## PbO2 (P42/mnm, rutile, 298 K)
Measured results
volume thermal expansion coefficient: 26.1 10⁻⁶/K

## KF (mean over a range from 273 K)
Measured results
volume thermal expansion coefficient: 100 10⁻⁶/K

## MgO (1300 K)
Measured results
volume thermal expansion coefficient: 47 10⁻⁶/K

## Cd (hexagonal, 298 K)
Measured results
volume thermal expansion coefficient: 93 10⁻⁶/K

## CdS
Measured results
volume thermal expansion coefficient: 12 10⁻⁶/K

## Zr (α, linear fit evaluated at 0 C, 273 K)
Measured results
volume thermal expansion coefficient: 17.304 10⁻⁶/K

## CaSiO3 (pseudowollastonite, 298 K)
Measured results
volume thermal expansion coefficient: 27.8 10⁻⁶/K

## Cd (hcp, solid near melting point)
Measured results
volume thermal expansion coefficient: 126 10⁻⁶/K

## TlBr (Pm-3m, CsCl type, 300 K)
Measured results
volume thermal expansion coefficient: 169.9 10⁻⁶/K

## ZrMo2O8 (trigonal, 298 to 973 K)
Measured results
volume thermal expansion coefficient: 43.2 10⁻⁶/K

## Ge (three times linear coefficient)
Measured results
volume thermal expansion coefficient: 17 10⁻⁶/K

## Rb (solid at the melting point)
Measured results
volume thermal expansion coefficient: 270 10⁻⁶/K